As measured, Ni (fcc) is found to have a melting point of 1452 °C.